Experimental results

- Mo (bcc, 100 g load): Vickers hardness (measured) 190 kgf/mm²
- Ni (powder, microhardness of powder particles, 10 um indent diagonal, load-dependent): Vickers hardness (measured) 148 kgf/mm²
- Pd0.9527Ru0.0473 (annealed and quenched single-phase solid solution, approximate): Vickers hardness (measured) 90 kgf/mm²
- Mo0.812W0.188 (411 K): Vickers hardness (measured) 140 kgf/mm²
- MgO (ceramic): Vickers hardness (measured) 1220 kgf/mm²
- FeAl3 (microhardness): Vickers hardness (measured) 990 kgf/mm²
- Hf: Vickers hardness (measured) 180 kgf/mm²
- Nb (polycrystal, arc-melted, recrystallised at 1200 C, 99.9% pure): Vickers hardness (measured) 115 kgf/mm²
- ErB66 (polycrystal, 200 g load): Vickers hardness (measured) 3635 kgf/mm²
- SiC (ceramic, beta, 500 g load, sintered with B and C, near full density): Vickers hardness (measured) 2800 kgf/mm²
- V (Im-3m, bcc, 300 g load): Vickers hardness (measured) 189 kgf/mm²
- Al0.97Co0.03 (splat-cooled metastable solid solution, microhardness): Vickers hardness (measured) 350 kgf/mm²